[measured] YBa2(Cu0.95Zn0.05)3O7 (Pmmm): density = 6.39 g/cm³
[measured] CaF2 (240 K): density = 3.1898 g/cm³